| compound | static permittivity, measured |
|---|---|
| MgAl2O4 (spinel) | 8.18 |